In the laboratory, In (adiabatic, 298 K) shows an elastic constant C33 of 45 GPa.

According to lab measurements, NH4H2AsO4 (tetragonal, 298 K) has an elastic constant C33 of 30 GPa.

According to lab measurements, BaTiO3 (tetragonal, 296 K) has an elastic constant C33 of 151 GPa.

According to lab measurements, Mg2SiO4 (forsterite, adiabatic) has an elastic constant C33 of 236 GPa.

In the laboratory, Be (hcp) shows an elastic constant C33 of 336 GPa.

In the laboratory, GaN (P63mc, wurtzite, GaN substrate) shows an elastic constant C33 of 381 GPa.

In the laboratory, H2O (ice I, hexagonal, adiabatic) shows an elastic constant C33 of 15 GPa.

In the laboratory, SiO2 (quartz, trigonal) shows an elastic constant C33 of 107 GPa.

According to lab measurements, LiNbO3 has an elastic constant C33 of 242 GPa.

In the laboratory, NaMgF3 (orthorhombic perovskite, 298 K) shows an elastic constant C33 of 143 GPa.

According to lab measurements, AgI (β (hexagonal), constant electric field, 298 K) has an elastic constant C33 of 35 GPa.

In the laboratory, Cd (P63/mmc, hcp) shows an elastic constant C33 of 51 GPa.

According to lab measurements, La3Ga5SiO14 (langasite) has an elastic constant C33 of 261 GPa.

In the laboratory, Na3KAl4Si4O16 (nepheline) shows an elastic constant C33 of 126 GPa.

In the laboratory, HoNi2B2C (77 K) shows an elastic constant C33 of 283 GPa.

In the laboratory, CaMg(CO3)2 (dolomite, 298 K) shows an elastic constant C33 of 113 GPa.